Experimental results

Experiments find that Mg(NO3)2(H2O)6 (monoclinic) has a formation enthalpy of -2605 kJ/mol. Experiment gives Tl2O a formation enthalpy of -169.68 kJ/mol. Experiment gives CuGa2O4 (298 K) a formation enthalpy of -1228 kJ/mol. Experiment gives CuBr (298 K) a formation enthalpy of -108 kJ/mol. Experiment gives CuO (298 K) a formation enthalpy of -156.9 kJ/mol. Experiment gives ZrSi a formation enthalpy of -159 kJ/mol. Experiment gives TiO2 (P42/mnm, rutile, 298.15 K) a formation enthalpy of -939.73 kJ/mol. Experiments find that W2C (hexagonal, 298 K) has a formation enthalpy of -26.4 kJ/mol. Experiment gives TmI3 a formation enthalpy of -582 kJ/mol. Experiments find that Mg5Al2Si3O10(OH)8 (7Å-clinochlore, 298 K) has a formation enthalpy of -8842 kJ/mol. Experiments find that Zn2SiO4 (willemite, 298 K) has a formation enthalpy of -1645 kJ/mol. Experiments find that SiC (beta, 298 K) has a formation enthalpy of -65.3 kJ/mol. Experiment gives Sr(NO3)2 (298.15 K) a formation enthalpy of -982.36 kJ/mol. Experiment gives Al3Ni2 (δ, 298 K) a formation enthalpy of -283 kJ/mol. Experiments find that LaAlO3 (perovskite, 298 K) has a formation enthalpy of -1801.6 kJ/mol. Experiments find that ZrBr2 (trigonal, 298 K) has a formation enthalpy of -404.6 kJ/mol. Experiment gives Ca(ClO4)2 a formation enthalpy of -725 kJ/mol. Experiment gives CuSO4(H2O)3 (Cc, bonattite, 298.15 K) a formation enthalpy of -1684.3 kJ/mol. Experiment gives Na2MnO4 a formation enthalpy of -1146 kJ/mol. Experiments find that Cu3As (298 K) has a formation enthalpy of -11.7 kJ/mol. Experiments find that CaAl2Si2O8 (298 K) has a formation enthalpy of -4236.1 kJ/mol. Experiment gives Fe4N (298 K) a formation enthalpy of -12.5 kJ/mol. Experiment gives InN (298 K) a formation enthalpy of -21 kJ/mol. Experiments find that PuOBr has a formation enthalpy of -872.8 kJ/mol.